Experimental results

| compound | unit cell, experimental |
|---|---|
| Ta2C (hexagonal close-packed) | a = 3.091 Å, c = 4.93 Å |